Reported measurements

By experiment, one obtains for La (Fm-3m, β (fcc, A1), for La, 923 to 1123 K) a diffusion prefactor D0 of 1.5 cm²/s.
By experiment, one obtains for Au (Fm-3m, fcc, for Au, 977 to 1321 K) a diffusion prefactor D0 of 0.09 cm²/s.